Some typical values of the band-gap energy are 3.2 eV for K3Li2Nb5O15, 0 eV for Nb, 0 eV for Nb3Al2N and 0 eV for Nb3Pb.